By experiment, one obtains for Au (fcc) a vacancy migration energy of 0.84 eV.

Measurements on Al (fcc) yield a vacancy migration energy of 0.61 eV.

By experiment, one obtains for Ge a vacancy migration energy of 0.4 eV.

Measurements on Si (monovacancy, highly As-doped n-type, He-implanted, for Si) yield a vacancy migration energy of 0.59 eV.

By experiment, one obtains for Li2O (doped samples, for Li) a vacancy migration energy of 0.55 eV.

By experiment, one obtains for Cu2O (high temperature, from self-diffusion divided by vacancy concentration, for Cu) a vacancy migration energy of 0.52037 eV.

Measurements on NaCl (activation enthalpy for mobility, pure and SrCl2-doped, for Cl) yield a vacancy migration energy of 0.744 eV.

Measurements on C (diamond, for C) yield a vacancy migration energy of 2.4 eV.

By experiment, one obtains for Cu a vacancy migration energy of 0.78 eV.

By experiment, one obtains for NaCl (enthalpy at elevated temperatures, for Cl) a vacancy migration energy of 0.77 eV.

Measurements on Ge (200 K) yield a vacancy migration energy of 0.5 eV.

By experiment, one obtains for NaCl (for Cl) a vacancy migration energy of 0.95 eV.

By experiment, one obtains for Ge (200 K) a vacancy migration energy of 0.6 eV.

Measurements on ZnSe (for Zn) yield a vacancy migration energy of 1.25 eV.

Measurements on Al (Fm-3m, fcc) yield a vacancy migration energy of 0.65 eV.

By experiment, one obtains for NaF (cation vacancy, for Na) a vacancy migration energy of 0.86 eV.

By experiment, one obtains for AgBr (for Ag) a vacancy migration energy of 0.32 eV.

By experiment, one obtains for Pt a vacancy migration energy of 1.48 eV.

Measurements on Zn (P63/mmc, hcp, in the basal plane) yield a vacancy migration energy of 0.42 eV.

By experiment, one obtains for Co (ε (hcp)) a vacancy migration energy of 0.72 eV.

By experiment, one obtains for Ag (fcc) a vacancy migration energy of 0.64 eV.

By experiment, one obtains for Si (from unified metal diffusion and crystal growth defect data) a vacancy migration energy of 0.38 eV.

By experiment, one obtains for NaF (for F) a vacancy migration energy of 1.54 eV.

By experiment, one obtains for AgBr (Fm-3m, rocksalt, Debye-Hückel corrected, for Ag) a vacancy migration energy of 0.3 eV.

Measurements on NaCl (from extrinsic region, CdCl2-doped, for Na) yield a vacancy migration energy of 0.8 eV.

By experiment, one obtains for AgBr (jump enthalpy, for Ag) a vacancy migration energy of 0.325 eV.

Measurements on MgO (slower vacancy species, probably oxygen; purified Norton MgO, edge-on loops, electron irradiation, for O) yield a vacancy migration energy of 1.95 eV.

By experiment, one obtains for Pt (fcc) a vacancy migration energy of 1.43 eV.

By experiment, one obtains for CeO2 (Fm-3m, fluorite, doped with up to 0.6% Y2O3, below 600 K, for O) a vacancy migration energy of 0.49 eV.

Measurements on Au yield a vacancy migration energy of 0.83 eV.

By experiment, one obtains for Fe (low-carbon iron, from vacancy-loop growth kinetics under electron irradiation) a vacancy migration energy of 0.6 eV.

Measurements on Sn yield a vacancy migration energy of 0.7 eV.